Measured properties

Sr was studied experimentally, and its density equals 2.6 g/cm³.

PbMoO4 (I41/a, scheelite) was studied experimentally, and its density equals 6.9 g/cm³.

SiO2 (β-quartz (low-temperature form), low-temperature form, at about 573 C transition) was studied experimentally, and its density equals 2.6 g/cm³.

As measured, NaMg(SO4)F(H2O)2 (P21/m, uklonskovite) is found to have a density of 2.4 g/cm³.

TiSe2 (P-3m1) was studied experimentally, and its density equals 5.3 g/cm³.

As measured, As (gray, hexagonal-rhombohedral, 287 K) is found to have a density of 5.7 g/cm³.

Fe2B was studied experimentally, and its density equals 7.4 g/cm³.

As measured, CuAs2O4 (trippkeite) is found to have a density of 4.5 g/cm³.

As measured, Ge8Sb2Te6Se5 (crystalline state) is found to have a density of 5.9 g/cm³.

CaCrO4 was studied experimentally, and its density equals 3.1 g/cm³.

SiC was studied experimentally, and its density equals 3.2 g/cm³.

Ag0.82La3GeS7 (hexagonal) was studied experimentally, and its density equals 4.9 g/cm³.